Experimental results

composition	Schottky barrier for electrons (experimental) [eV]
SiC (P63mc, 4H, C-face, monolayer graphene contact, CVD, with C)	1.3
GaAs (film, (100) face, epitaxial Al on Ga-stabilized MBE surface, with Al, 298 K)	0.72
GaAs (film, (001) face, 1e+17 carriers per cm³, effective barrier height, ideality factor 1.1, n-type Si-doped, MBE-grown NiAs, with NiAs, 298 K)	0.73
Si ((100) face, n-type, with Pd)	0.71